Laboratory data

Pt (measurement temperature uncertain) was studied experimentally, and its mean surface energy equals 2.1 J/m². As measured, Al2O3 (face) is found to have a mean surface energy of 0.905 J/m². As measured, Au (in He) is found to have a mean surface energy of 1.4 J/m². As measured, Nb (2498 K) is found to have a mean surface energy of 2.15 J/m². Cu was studied experimentally, and its mean surface energy equals 1.65 J/m². Ti (1873 K) was studied experimentally, and its mean surface energy equals 1.67 J/m². Ag (solid-vapour, at the melting point) was studied experimentally, and its mean surface energy equals 1.1 J/m². Cu (1173 K) was studied experimentally, and its mean surface energy equals 1.75 J/m². Al2O3 (ceramic) was studied experimentally, and its mean surface energy equals 1.1 J/m². As measured, Ag (corrected for transverse grain boundaries in sample) is found to have a mean surface energy of 1.311 J/m². Ca(OH)2 (powder, total surface energy (enthalpy), area from nitrogen adsorption) was studied experimentally, and its mean surface energy equals 1.18 J/m². As measured, Au (at melting point) is found to have a mean surface energy of 1.39 J/m². Fe (δ, near the melting point) was studied experimentally, and its mean surface energy equals 2.08 J/m². Al (solid-vapor surface) was studied experimentally, and its mean surface energy equals 0.98 J/m². Al (solid at melting point) was studied experimentally, and its mean surface energy equals 1.08 J/m². Cu (1198 K) was studied experimentally, and its mean surface energy equals 1.78 J/m². As measured, Bi (513 K) is found to have a mean surface energy of 0.5 J/m². As measured, C (amorphous, film, from microdroplet wetting versus film thickness, uncertainty 30) is found to have a mean surface energy of 0.12 J/m². Pb (high temperature, printed temperature unit doubtful) was studied experimentally, and its mean surface energy equals 0.62 J/m². Ni (average over unspecified orientations, 1273 K) was studied experimentally, and its mean surface energy equals 2.3 J/m². As measured, Ni is found to have a mean surface energy of 2.28 J/m². As measured, Nb (bcc, best value, extrapolated to 0 K, 0 K) is found to have a mean surface energy of 2.57 J/m². As measured, Ga (293 K) is found to have a mean surface energy of 0.77 J/m². As measured, Fe (δ, at melting point, in argon) is found to have a mean surface energy of 1.91 J/m².